Reported measurements

compound & method & linear thermal expansion coefficient [10⁻⁶/K] \\
\hline
Al2O3 (α (sapphire), in the basal plane, 298 K) & experiment & 4.5 \\
SiO2 (amorphous, fused silica, mean value) & experiment & 0.5 \\
NaClO3 (376 K) & experiment & 48.12 \\
UN (fcc, 298 K) & experiment & 7.52 \\
Sr (100 K) & experiment & 19.4 \\
TiO2 (in the basal plane, 670 to 1073 K) & experiment & 8.3 \\
Pu (monoclinic, 293 K) & experiment & 54.99 \\
Nb (Im-3m, bcc, 293 K) & experiment & 7.6 \\
LaSn3 (100 K) & experiment & 11.2 \\
Nb (20 K) & experiment & 0.22 \\
CaMgSi2O6 (diopside, d100 spacing, along a*, 297 to 1273 K) & experiment & 6.1 \\
BN (ceramic, hot-pressed, textured, along parallel to hot-pressing direction, 293 to 1273 K) & experiment & 7.5 \\
W (103 K) & experiment & 2.92 \\
Al2O3 (ceramic, 99% alumina, 298 to 573 K) & experiment & 6.8 \\
BaZr0.95Y0.05O3 (ceramic, cubic perovskite, ambient or dry air, oxygen-deficient (3-delta), 373 to 1073 K) & experiment & 7.8 \\
Cr (100 K) & experiment & 2.3 \\